- Sr (heat of sublimation at 25 C, 298 K): cohesive energy (experimental) 39 kcal/mol
- S (heat of sublimation to monatomic gas, 298 K): cohesive energy (experimental) 67 kcal/mol